Laboratory data

- SrAl0.5Ta0.5O3 (ceramic, approximate, microwave frequencies): static permittivity (measured) 12
- LaAlO3 (at microwave frequencies): static permittivity (measured) 25
- Bi2Mo3O12 (ceramic, at microwave frequency): static permittivity (measured) 19
- HfO2 (bulk value): static permittivity (measured) 25
- LiNbO3 (R3c, unclamped, congruent composition, along c, 298 K): static permittivity (measured) 29.1
- CaMg(CO3)2 (dolomite, at radio frequencies, along c): static permittivity (measured) 6.11
- CdS (298 K): static permittivity (measured) 8.42
- ZnSe (at 10 kHz, 298 K): static permittivity (measured) 9.12